Experimental results

When Fe2(SO4)3(H2O)9 (at 589 nm, coquimbite, along c) is measured, the refractive index is 1.5547.

Researchers measured K2CuCl4(H2O)2 (P42/mnm, at 589 nm, mitscherlichite, along c) and found that its refractive index is 1.6097.

When NaFe3(SO4)2(OH)6 (at 589 nm, natrojarosite, in the basal plane) is measured, the refractive index is 1.83.

Researchers measured PbF2 (film, at 550 nm, approximate) and found that its refractive index is 1.75.

Researchers measured NaAlAsO4F (at 589 nm, greatest principal value) and found that its refractive index is 1.685.

Researchers measured Zn3(PO4)2(H2O)4 (at 589 nm, greatest principal value) and found that its refractive index is 1.582.

When Hg2Cl2 (at 589 nm, calomel, least principal value) is measured, the refractive index is 1.973.

When ZnS is measured, the refractive index is 2.26.

When GaN (at 589 nm, along c) is measured, the refractive index is 2.4.

When Ca2Al2SiO7 (at 589 nm, gehlenite, in the basal plane) is measured, the refractive index is 1.67.

When SiO2 (quartz, average index) is measured, the refractive index is 1.555.

When MgF2 (at 589 nm, greatest principal value) is measured, the refractive index is 1.389.

Researchers measured AlPO4(H2O)2 (P21/c, at 589 nm, metavariscite, greatest principal value) and found that its refractive index is 1.582.

When LiNbO3 (at 532 nm, trigonal, congruent melt, along c) is measured, the refractive index is 2.235.

Researchers measured CaF2 and found that its refractive index is 1.44.

When MgCl2 (at 589 nm, chloromagnesite, anisotropic crystal) is measured, the refractive index is 1.675.